- NaAlSi3O8 (albite, single value for birefringent crystal): refractive index (lab-measured) 1.529
- Cs (film, at 404.6 nm): refractive index (lab-measured) 0.54
- Mg(AlO2)2 (at 589 nm): refractive index (lab-measured) 1.722
- NH4FeF4 (at 589 nm, least principal value): refractive index (lab-measured) 1.492
- Nb0.67Ti0.33 (at 2000 nm, annealed 1200 C): refractive index (lab-measured) 4
- TiO2 (amorphous, film, at 546 nm, anodic film): refractive index (lab-measured) 2.4
- Li2Na4Fe2Si12O30 (at 589 nm, emeleusite, middle principal value): refractive index (lab-measured) 1.597
- NaMg(SO4)(OH)(H2O)2 (at 589 nm, uklonskovite, middle principal value): refractive index (lab-measured) 1.48
- Al (at 1000 nm): refractive index (lab-measured) 1.2
- Pb2(SO4)O (at 589 nm, lanarkite, least principal value): refractive index (lab-measured) 1.928
- Fe2(SO4)3(H2O)10 (P-1, at 589 nm, quenstedtite, middle principal value): refractive index (lab-measured) 1.566
- Al2O3 (film, at 633 nm): refractive index (lab-measured) 1.63